Values from experiment

[lab-measured] In0.52Al0.48As (lattice-matched, type II staggered, approximate, with InP): size of the conduction band offset = 390 meV